Values from experiment

composition & method & isomer shift [mm/s] \\
\hline
CaZrNbFeO7 (polycrystal, zirconolite, relative to metallic iron at 298 K, five-coordinate Fe3+ site, for Fe, 298 K) & experiment & 0.26 \\